NbC (face-centred cubic, microhardness) was studied experimentally, and its Vickers hardness equals 2400 kgf/mm². As measured, B4C (ceramic, commercial sintered ceramic, density 2.5 g/cm3) is found to have a Vickers hardness of 3200 kgf/mm². NbB2 (VHN50) was studied experimentally, and its Vickers hardness equals 2200 kgf/mm². As measured, Si is found to have a Vickers hardness of 800 kgf/mm². Mg17Al12 (second-phase crystals in Mg alloy, 293 K) was studied experimentally, and its Vickers hardness equals 183 kgf/mm². W2B5 (film, boride layer grown by boriding the metal) was studied experimentally, and its Vickers hardness equals 2600 kgf/mm². NbN (Fm-3m, NaCl type) was studied experimentally, and its Vickers hardness equals 1400 kgf/mm². As measured, Pd (Fm-3m, fcc (A1), annealed) is found to have a Vickers hardness of 40 kgf/mm². As measured, Si (Fd-3m, diamond) is found to have a Vickers hardness of 1000 kgf/mm². As measured, Mo2C is found to have a Vickers hardness of 1660 kgf/mm². ZnSnP2 (chalcopyrite, microhardness, load 0.2-0.5 N) was studied experimentally, and its Vickers hardness equals 680 kgf/mm². Nb3B4 was studied experimentally, and its Vickers hardness equals 2290 kgf/mm². Co90Zr10 (amorphous, 298 K) was studied experimentally, and its Vickers hardness equals 600 kgf/mm². Mo0.901Hf0.099 (186 K) was studied experimentally, and its Vickers hardness equals 494 kgf/mm². SiC (ceramic, pressureless sintered, 3.10 g/cm3) was studied experimentally, and its Vickers hardness equals 2800 kgf/mm². PuBe13 (Fm-3c, NaZn13 type) was studied experimentally, and its Vickers hardness equals 565 kgf/mm². As measured, TiB2 (film, boride layer grown by boriding the metal) is found to have a Vickers hardness of 3370 kgf/mm². As measured, NbC is found to have a Vickers hardness of 2060 kgf/mm². Cr2N (HV 0.05, 50 gf load) was studied experimentally, and its Vickers hardness equals 1580 kgf/mm². As measured, NbB2 is found to have a Vickers hardness of 2550 kgf/mm². ZrN (bulk material) was studied experimentally, and its Vickers hardness equals 1500 kgf/mm². As measured, Mo0.25V0.25Ti1.5Zr0.5Nb0.25 (bcc) is found to have a Vickers hardness of 387 kgf/mm². ZrN (film, reactive magnetron sputtered, approximate) was studied experimentally, and its Vickers hardness equals 2000 kgf/mm². As measured, Cu0.82Ag1.18S (mckinstryite) is found to have a Vickers hardness of 60 kgf/mm². C (Fd-3m, diamond, microhardness, approximate value) was studied experimentally, and its Vickers hardness equals 8000 kgf/mm². Ta0.99O0.01 (oxygen in solution in Ta, from smoothed data) was studied experimentally, and its Vickers hardness equals 250 kgf/mm². As measured, Mg91Y5Mn4 (amorphous, melt-spun ribbon) is found to have a Vickers hardness of 140 kgf/mm². As measured, Pt0.8941V0.1059 (polycrystal, solution treated) is found to have a Vickers hardness of 175 kgf/mm². Mg (polycrystal, extruded at 350 C) was studied experimentally, and its Vickers hardness equals 38 kgf/mm². As measured, Ti27.1Al12.4Zr1.7Nb9.7N49.1 (Fm-3m, film, NaCl type, arc ion plated on high-speed steel, -100 V bias) is found to have a Vickers hardness of 3010 kgf/mm². As measured, FeCoNiCrMn (fcc) is found to have a Vickers hardness of 176 kgf/mm². As measured, Nd (polycrystal, α, as cast, 298 K) is found to have a Vickers hardness of 35 kgf/mm².